Experimental results

As measured, GaP is found to have a band gap of 2.3 eV.

ZnSe (probably 10 K) was studied experimentally, and its band gap equals 2.8 eV.

Cu2FeSnS4 (I-42m, stannite) was studied experimentally, and its band gap equals 1.1 eV.

InSb (at liquid helium temperature, two-photon magnetoabsorption) was studied experimentally, and its band gap equals 0.2 eV.